Pd0.1Rh0.9Te2 (Pa-3, polycrystal, pyrite) was studied experimentally, and its unit cell equals a = 6.463 Å.

Cd2Sb2O7 (Fd-3m, pyrochlore) was studied experimentally, and its unit cell equals a = 10.18 Å.